compound & method & diffusion prefactor D0 [cm²/s] \\
\hline
Si (interstitial diffusion, intrinsic Si, combined fit of two data sets, for Mn, 287 to 1473 K) & experiment & 0.00163 \\
Ag (dilute, for Zn, 913 to 1198 K) & experiment & 0.54 \\